Task: give the experimental result for FeAs (MnP type, helical magnetic structure, for Fe).
Answer: ordered moment 0.5 μB

Q: What ordered moment has been measured for FeCl2 (for Fe)?
A: 4.4 μB.

Task: give the experimental result for Nd0.45Y0.55MnO3 (b component of cycloid only, for Mn, along b, 2 K).
Answer: ordered moment 3.34 μB

Task: give the experimental result for HoBa2Cu3O6.77 (powder, for Ho).
Answer: ordered moment 1.7 μB